{"formula": "Li2SO4 (fcc, for Mg)", "source": "lab-measured", "activation energy of diffusion [eV]": 0.6}
{"formula": "Mg2SiO4 (olivine, M2 site, for Fe, 1173 to 1273 K)", "source": "lab-measured", "activation energy of diffusion [eV]": 2.6}
{"formula": "GaAs (low doping, neutral-vacancy term, for Se)", "source": "lab-measured", "activation energy of diffusion [eV]": 4.2}
{"formula": "CdSe (for Cd, 973 to 1273 K)", "source": "lab-measured", "activation energy of diffusion [eV]": 1.5}
{"formula": "NaCl (intrinsic range, for Na)", "source": "lab-measured", "activation energy of diffusion [eV]": 1.8}
{"formula": "Au0.51Zn0.49 (β', for Zn, 701 to 923 K)", "source": "lab-measured", "activation energy of diffusion [eV]": 1.5}
{"formula": "Ge (self-diffusion, for Ge)", "source": "lab-measured", "activation energy of diffusion [eV]": 3}
{"formula": "Ta (for Nb, 1194 to 2757 K)", "source": "lab-measured", "activation energy of diffusion [eV]": 4.3}